Measured properties

Q: What heat capacity has been measured for AgCl (298 K)?
A: 51 J/(mol K).

Task: give the experimental result for YbF3.
Answer: heat capacity 90 J/(mol K)

Task: give the experimental result for Zn (P63/mmc, hcp, mean over 0-100 C, 273 to 373 K).
Answer: heat capacity 25 J/(mol K)

Task: give the experimental result for Re (mean over 0 to 100 °C, 273 to 373 K).
Answer: heat capacity 26 J/(mol K)

Q: What heat capacity has been measured for Mo (polycrystal, 290 K)?
A: 24 J/(mol K).

Q: What heat capacity has been measured for KMg3(AlSi3O10)(OH)2 (phlogopite)?
A: 359 J/(mol K).

Q: What heat capacity has been measured for Al (293 K)?
A: 24 J/(mol K).

Q: What heat capacity has been measured for SiO2 (P42/mnm, stishovite, 300 K)?
A: 42 J/(mol K).

Task: give the experimental result for Sc (P63/mmc, hcp, 293 K).
Answer: heat capacity 25 J/(mol K)

Task: give the experimental result for LiCl (298 K).
Answer: heat capacity 50 J/(mol K)

Q: What heat capacity has been measured for U0.8Pu0.2O2 (Fm-3m, fluorite, 298 K)?
A: 65 J/(mol K).

Q: What heat capacity has been measured for Mg2SiO4 (forsterite, Cp, 300 K)?
A: 119 J/(mol K).

Task: give the experimental result for Ba0.92Ca0.08TiO3 (ceramic, 95 wt% BaTiO3, 5 wt% CaTiO3).
Answer: heat capacity 112 J/(mol K)

Q: What heat capacity has been measured for Ta (291 K)?
A: 26 J/(mol K).

Q: What heat capacity has been measured for Cu (polycrystal, annealed, oxygen-free high-conductivity copper)?
A: 24 J/(mol K).

Q: What heat capacity has been measured for BaBr2 (298.15 K)?
A: 77 J/(mol K).